BN (hexagonal, nominally at 540-590 nm, in the basal plane) was studied experimentally, and its refractive index equals 2.2. ZnO (P63mc, at 1550 nm, wurtzite, telecom C-band, in the basal plane) was studied experimentally, and its refractive index equals 1.9. As measured, Mg3(PO4)2(H2O)8 (at 589 nm, bobierrite, greatest principal value) is found to have a refractive index of 1.5. SiO2 (amorphous, at 589 nm, quartz amorphised by fast-neutron irradiation) was studied experimentally, and its refractive index equals 1.5. As measured, MgO (at 6000 nm, Irtran 5, 298 K) is found to have a refractive index of 1.6. As2Se3 (at 632 nm, monoclinic, principal index n1, larger of two listed) was studied experimentally, and its refractive index equals 3.2. As measured, Fe2SiO4 (at 589 nm, middle principal value) is found to have a refractive index of 1.9. Mg2(UO2)(CO3)3(H2O)18 (at 589 nm, bayleyite) was studied experimentally, and its refractive index equals 1.5. As measured, Na2HAsO4(H2O)7 (at 671 nm, greatest principal value) is found to have a refractive index of 1.5. As measured, MgAl2O4 (Fd-3m, at 589 nm, spinel) is found to have a refractive index of 1.7. As measured, KCl (at 580 nm) is found to have a refractive index of 1.5. As measured, SiO (amorphous, at 14000 nm) is found to have a refractive index of 2.